Measured properties

As measured, NaBr(H2O)2 (monoclinic) is found to have a unit cell of c = 6.51 Å.
As measured, Cd2Nb2O7 (Fd-3m, pyrochlore, cubic phase, 298 K) is found to have a unit cell of a = 10.37 Å.
Zn(OH)2(H2O)0.5 (δ, orthorhombic) was studied experimentally, and its unit cell equals a = 13.24 Å, b = 6.42 Å, c = 34 Å.
As measured, EuRh3B2 (P6/mmm, CeCo3B2 type) is found to have a unit cell of a = 5.6 Å, c = 2.91 Å.